Laboratory data

Experiments find that Fe3Ge (hexagonal) has a Curie temperature of 640 K. Experiment gives Sr2NiReO6 (I4/m, double perovskite) a Curie temperature of 18 K. Experiment gives LaFe11.6Si1.4 (polycrystal, ambient pressure) a Curie temperature of 191 K. Experiment gives TbCo4B (P6/mmm, CeCo4B type) a Curie temperature of 455 K. Experiment gives Tb3Fe5O12 (garnet, ferrimagnetic Néel temperature) a Curie temperature of 568 K. Experiments find that GdCo2 has a Curie temperature of 395 K. Experiments find that DyPd2Si (Pnma, Fe3C type) has a Curie temperature of 9 K. Experiments find that Ni87.59P12.41 (amorphous, electrodeposited; ferromagnetic Tc from method of thermodynamic parameters) has a Curie temperature of 212 K. Experiment gives MnRhP (P-62m, Fe2P type) a Curie temperature of 401 K. Experiments find that Ba2MnZnFe12O22 (Y-type hexaferrite) has a Curie temperature of 373 K. Experiments find that Pt0.9925Co0.0075 (polycrystal, dilute alloy, annealed wire, zero field) has a Curie temperature of 6 K. Experiments find that Fe0.2Co0.8 has a Curie temperature of 1180 K. Experiment gives La2Fe14B a Curie temperature of 530 K. Experiment gives ErRh4B4 (tetragonal, zero field, reentrant loss of superconductivity) a Curie temperature of 0.9 K. Experiment gives Gd2Co17 (R-3m, Th2Zn17 type) a Curie temperature of 1220 K. Experiment gives UCu2Si2 (I4/mmm, ThCr2Si2 type) a Curie temperature of 104 K. Experiment gives Ba2MnReO6 a Curie temperature of 110 K. Experiment gives Fe2VSe4 (C2/m) a Curie temperature of 155 K. Experiments find that (Fe0.58Ni0.42)3P0.7B0.3 (polycrystal, tetragonal, phase in crystallized Fe-Ni-P-B glass, composition inferred from lattice parameters) has a Curie temperature of 426 K. Experiments find that Sr0.9Sm0.1Fe10Al2O19 (P63/mmc, M-type hexaferrite) has a Curie temperature of 617 K. Experiment gives La0.6Sr0.4MnO3 (film, epitaxial on SrTiO3, thicker than 20 nm) a Curie temperature of 350 K. Experiments find that Ni0.69Al0.19Fe0.12 (Pm-3m, L1_2, doped with 0.2 at.% B, limiting Fe content of the L1_2 phase) has a Curie temperature of 410 K. Experiment gives Bi0.3Ca2.68Pb0.02Fe3.65V1.35O12 a Curie temperature of 501 K. Experiments find that La0.835Sr0.165MnO3 (orthorhombic O*, at zero field) has a Curie temperature of 256 K.